{"formula": "Fe0.229Ni0.771 (slowly cooled, ordered, along [111], 298 K)", "source": "measured", "saturation magnetostriction [10⁻⁶]": 1.8}
{"formula": "Fe81.4Ga18.6C0.08 (value is (3/2)lambda100, not lambda100; water-quenched, along [100])", "source": "measured", "saturation magnetostriction [10⁻⁶]": 334}
{"formula": "Fe2O3 (polycrystal, maghemite (γ), 298 K)", "source": "measured", "saturation magnetostriction [10⁻⁶]": -5}
{"formula": "Fe3O4 (Fd-3m, magnetite, along [111], 298 K)", "source": "measured", "saturation magnetostriction [10⁻⁶]": 72.6}